Values from experiment

| composition | Curie temperature [K], experimental |
|---|---|
| Y3Fe4AlO12 (Ia-3d, garnet) | 430 |
| USnCo (P-62m, Fe2P type) | 85 |
| Ho (P63/mmc, hcp, approximate) | 20 |
| Cu0.4Zn0.6Fe2O4 (oxygen-treated) | 359 |
| Nd0.5Sr0.5MnO3 (Imma, polycrystal, charge ordering below 150 K) | 267 |
| Tb2Sn2O7 (pyrochlore, canted ferromagnetic ordered spin-ice state, coexisting with slow fluctuations) | 0.87 |
| GdN (Fm-3m, rocksalt) | 58 |
| Ga0.85Mn0.15As (film, annealed epitaxial film, 70-200 nm thick) | 150 |
| La0.7Ba0.2Ca0.1MnO3 | 310 |
| BiMnO3 (approximate) | 110 |
| EuS | 16.52 |
| Sr2FeMoO6 (ferrimagnetic, approximate) | 450 |
| Ni2MnSn | 342 |
| LaMnO3.12 (perovskite, approximate; oxygen-rich) | 170 |
| Ni2MnGa (Fm-3m, L2_1) | 379 |
| Co2TiGe | 380 |